| compound | elastic constant C44 [GPa], experimental |
|---|---|
| Cu0.551Zn0.449 (β, adiabatic, 298 K) | 74.4 |
| Be3Al2Si6O18 (P6/mcc, beryl, 298 K) | 65.3 |
| Bi12GeO20 (I23) | 25 |
| (TaSe4)2I (near the Peierls transition temperature range (260 K)) | 1.4 |
| HfV2 (Laves C15, 200 K) | 17 |
| CoO (Fm-3m, rock salt) | 83 |
| Al70.4Pd21.2Mn8.4 (icosahedral quasicrystal) | 64 |
| V | 46 |
| KBr (298 K) | 5.07 |
| HoB6 (200 K) | 31 |
| Ti (hexagonal, 298 K) | 47 |
| PbTe | 13.1 |
| Ti0.7719Nb0.2083Sn0.0198 (Im-3m, β (bcc), composition converted from wt%) | 22.4 |
| HgIn2Te4 (I-42m, defect stannite, 77 K or room temperature) | 21.4 |
| TeO2 (paratellurite, 298 K) | 24.4 |
| NaClO3 (298 K) | 11.6 |
| Si (Fd-3m, diamond cubic, p-type, 410 ohm cm, 298 K) | 79.6 |
| W (293 K) | 161 |
| Na (Im-3m, bcc, adiabatic, 210 K) | 4.9 |
| Lu (P63/mmc, hcp, 300 K) | 26.79 |
| Hf (73 K) | 59.5 |
| Ti0.9302Cr0.0698 (Im-3m, bcc, 300 K) | 41 |
| Nb (cubic, 300 K) | 28.73 |
| Ti0.706V0.294 (Im-3m, β (bcc)) | 39.66 |